Measured properties

Experiment gives Fe (polycrystal, commercially pure ingot iron, about 99.9%, 293 to 573 K) a linear thermal expansion coefficient of 13 10⁻⁶/K. Experiment gives Ag1.5Cu0.5Se (Fm-3m, fcc, 523 to 573 K) a linear thermal expansion coefficient of 38 10⁻⁶/K. Experiment gives SiO2 (quartz, along c, 298 K) a linear thermal expansion coefficient of 7.8 10⁻⁶/K. Experiments find that KH2PO4 (along c) has a linear thermal expansion coefficient of 45 10⁻⁶/K. Experiment gives TiO2 (ceramic) a linear thermal expansion coefficient of 5.7 10⁻⁶/K. Experiments find that Sr5(PO4)3F (hexagonal, along c) has a linear thermal expansion coefficient of 8.4 10⁻⁶/K. Experiment gives MgO (1061 K) a linear thermal expansion coefficient of 16 10⁻⁶/K. Experiments find that SiO2 (amorphous, fused silica (transparent), 273 to 1273 K) has a linear thermal expansion coefficient of 0.54 10⁻⁶/K. Experiment gives Nb (polycrystal, annealed, 1673 K) a linear thermal expansion coefficient of 9.2 10⁻⁶/K. Experiments find that Si (373 K) has a linear thermal expansion coefficient of 3 10⁻⁶/K. Experiment gives NaBrO3 (393 K) a linear thermal expansion coefficient of 40 10⁻⁶/K. Experiments find that ScN has a linear thermal expansion coefficient of 8.1 10⁻⁶/K. Experiment gives TaC (293 to 2273 K) a linear thermal expansion coefficient of 7.9 10⁻⁶/K. Experiment gives Y2SiO5 (along b, 300 K) a linear thermal expansion coefficient of 6.3 10⁻⁶/K. Experiment gives Ag (mean coefficient up to T, 1073 K) a linear thermal expansion coefficient of 24 10⁻⁶/K. Experiment gives Gd (α (hcp), 373 K) a linear thermal expansion coefficient of 9.4 10⁻⁶/K. Experiment gives Y2SiO5 (monoclinic C, along a) a linear thermal expansion coefficient of 9.5 10⁻⁶/K. Experiment gives TiO2 (P42/mnm, rutile, along a, 298 K) a linear thermal expansion coefficient of 6.9 10⁻⁶/K. Experiment gives Pb (83 to 273 K) a linear thermal expansion coefficient of 27 10⁻⁶/K. Experiments find that LaCo0.8Fe0.1Ni0.1O3 (oxygen-nonstoichiometric (3-δ), may include chemical expansion, 298 to 1100 K) has a linear thermal expansion coefficient of 21 10⁻⁶/K. Experiment gives Mo0.682Re0.318 (bcc, composition converted from weight percent, 773 K) a linear thermal expansion coefficient of 5.7 10⁻⁶/K. Experiments find that Lu3Al5O12 (100 K) has a linear thermal expansion coefficient of 2.5 10⁻⁶/K. Experiment gives MgO (293 to 1600 K) a linear thermal expansion coefficient of 14 10⁻⁶/K. Experiment gives Al2O3 (along a) a linear thermal expansion coefficient of 7.4 10⁻⁶/K. Experiments find that Ge (293 K) has a linear thermal expansion coefficient of 5.7 10⁻⁶/K. Experiments find that Ir (500 K) has a linear thermal expansion coefficient of 7.5 10⁻⁶/K. Experiment gives K0.835Na0.165AlSi3O8 (microcline, along b, 273 to 373 K) a linear thermal expansion coefficient of 0.49 10⁻⁶/K. Experiment gives TiN (293 to 2973 K) a linear thermal expansion coefficient of 9.6 10⁻⁶/K. Experiment gives Ni (293 to 773 K) a linear thermal expansion coefficient of 15 10⁻⁶/K. Experiment gives Be (fibre) a linear thermal expansion coefficient of 12 10⁻⁶/K. Experiments find that Na2MgAl10O17 (R-3m, β″-alumina, MgO-stabilized, 8.10% Na2O, 5.00% MgO, along c) has a linear thermal expansion coefficient of 7.3 10⁻⁶/K. Experiment gives (ZrO2)0.98(Y2O3)0.02 (P42/nmc, tetragonal, along a, 298 to 1073 K) a linear thermal expansion coefficient of 9 10⁻⁶/K.